Experimental results

[lab-measured] CeIrSi3 (BaNiSn3 type): Curie-Weiss temperature = -113 K
[lab-measured] Na5Fe2CoF14 (chiolite type): Curie-Weiss temperature = -100 K